Measured properties

Researchers measured Cu0.5Fe0.5Cr2S1.25Se2.75 (Fd-3m, polycrystal, spinel, in 5 kOe field) and found that its Curie temperature is 280 K.
Researchers measured CoNi3 and found that its Curie temperature is 920 K.
Researchers measured ErAl2 (polycrystal, Laves phase, zero field) and found that its Curie temperature is 12 K.
Researchers measured TlNiF3 and found that its Curie temperature is 150 K.
When RhMnSb is measured, the Curie temperature is 320 K.
When MnAlGe (P4/nmm, Cu2Sb type) is measured, the Curie temperature is 503 K.
Researchers measured Cr2S3 (rhombohedral) and found that its Curie temperature is 120 K.
Researchers measured MnBi (P63/mmc, NiAs type, first-order transition) and found that its Curie temperature is 628 K.
When Nd0.5Sr0.5MnO3 (Imma, approximate; ferromagnetic metal above charge-ordering transition) is measured, the Curie temperature is 250 K.
When Ni0.89Cr0.11 (polycrystal) is measured, the Curie temperature is 20 K.
Researchers measured CsFeF3 (approximate) and found that its Curie temperature is 58 K.
When Fe3O4 is measured, the Curie temperature is 853 K.
When Pr0.65Sr0.15Ca0.2MnO3 (Pnma, polycrystal, perovskite) is measured, the Curie temperature is 201 K.
When Fe (Im-3m, bcc) is measured, the Curie temperature is 1044 K.
When Tb (spiral to ferromagnet, approximate) is measured, the Curie temperature is 221 K.
Researchers measured La0.67Ba0.33Mn0.85Sn0.15O3 and found that its Curie temperature is 288 K.
Researchers measured Er0.4Ho0.6Rh4B4 (polycrystal, reentrant superconductor, coincides with loss of superconductivity) and found that its Curie temperature is 3.45 K.
When NiFe1.5Rh0.5O4 is measured, the Curie temperature is 720 K.
When La2SrFe2CoO9 (Immm, ceramic, orthorhombic triple perovskite, approximate) is measured, the Curie temperature is 260 K.
When Ni (Fm-3m, fcc) is measured, the Curie temperature is 627.4 K.
Researchers measured Mn3.08Ga0.92C (antiperovskite, second-order ferromagnetic-paramagnetic transition) and found that its Curie temperature is 323.5 K.
When Eu0.92Ba0.08S is measured, the Curie temperature is 13.19 K.
When EuC2 is measured, the Curie temperature is 20 K.
When Nd(Co0.56Fe0.44)9Si2 (I41/amd, polycrystal, BaCd11-derived tetragonal) is measured, the Curie temperature is 521 K.
When YCo5 (P6/mmm, CaCu5 type) is measured, the Curie temperature is 940 K.
Researchers measured Co20Al3B6 (Fm-3m, Cr23C6 type) and found that its Curie temperature is 409 K.
When Fe2O3 (γ, disordered spinel) is measured, the Curie temperature is 863 K.
Researchers measured La0.7Nd0.3Fe11.5Si1.5 (Fm-3c, NaZn13 type) and found that its Curie temperature is 188 K.
When Pr (Fm-3m, fcc) is measured, the Curie temperature is 8.7 K.
When La0.67Ca0.33MnO3 (polycrystal, in field below 1 Oe) is measured, the Curie temperature is 261 K.
Researchers measured NpNiSi2 and found that its Curie temperature is 51.5 K.
Researchers measured Mn3AlC and found that its Curie temperature is 264 K.